Values from experiment

(NH4)2Cu(SO4)2(H2O)6 (Tutton salt, Cu-O(8), intermediate bond, for Cu-O, 298 K) by measurement -> bond length 2.1 Å
EuAgAs (P63/mmc, Ni2In type, for Ag-As) by measurement -> bond length 2.6 Å
As (α, for As-As) by measurement -> bond length 2.5 Å
CaAl2Si2O8 (anorthite, mean, tetrahedral Al, for Al-O) by measurement -> bond length 1.7 Å